NiPt (tP4) | measured | unit cell a = 3.83 Å
Cd(OH)1.4Br0.6 (R-3m, C19 type) | measured | unit cell a = 3.56 Å